- Ni (polycrystal, commercially pure Nickel 200, 201, 922 K): Young's modulus (experimental) 169 GPa